Experiments find that Ho2O3 has a melting point of 2365 °C.